Reported measurements

By experiment, one obtains for Zr a bulk modulus of 91 GPa. Measurements on TiP2O7 yield a bulk modulus of 42 GPa. Measurements on Kr (solid, 77 K) yield a bulk modulus of 2.08 GPa. By experiment, one obtains for Pb0.9895Tl0.0105 (from single-crystal elastic constants, 77 K) a bulk modulus of 47.7 GPa. By experiment, one obtains for ZnSe (F-43m, zincblende) a bulk modulus of 58 GPa. Measurements on Ca3.52Na0.48Al5.64Si6.36O24(CO3)0.88Cl0.12 (scapolite, K' assumed 4) yield a bulk modulus of 90 GPa. Measurements on Fe0.924O (Fm-3m, wustite (B1), isothermal, K' fixed at 4.0, 298 K) yield a bulk modulus of 142 GPa. Measurements on HfCo2 yield a bulk modulus of 167 GPa. By experiment, one obtains for Cu a bulk modulus of 135 GPa. By experiment, one obtains for MnTiO3 (LiNbO3 structure (MnTiO3-II)) a bulk modulus of 158 GPa. By experiment, one obtains for TmTe (298 K) a bulk modulus of 46.5 GPa. By experiment, one obtains for Al2O3 (R-3c, corundum, isothermal, 1800 K) a bulk modulus of 204.87 GPa.